Laboratory data

Sr | experimental | resistivity 13.1 μΩ cm
Zr (minimum, above allotropic transition, 1430 K) | experimental | resistivity 126 μΩ cm
Ag (300 K) | experimental | resistivity 1.8 μΩ cm
Dy (polycrystal, 78.2 K) | experimental | resistivity 26 μΩ cm
Ba (Im-3m, bcc, 293 K) | experimental | resistivity 35.7 μΩ cm
Cu (electrical conductivity, 273 K) | experimental | resistivity 1.56 μΩ cm
U (residual resistivity subtracted, 295 K) | experimental | resistivity 25.7 μΩ cm
Ni0.488Fe0.512 (50% Ni by weight) | experimental | resistivity 35 μΩ cm
Ru (residual resistivity subtracted, 150 K) | experimental | resistivity 2.8 μΩ cm
Zn (293 K) | experimental | resistivity 6.5 μΩ cm
Al (Fm-3m, fcc, printed as conductivity) | experimental | resistivity 2.655 μΩ cm
Cu (annealed, IACS standard copper, 293 K) | experimental | resistivity 1.72 μΩ cm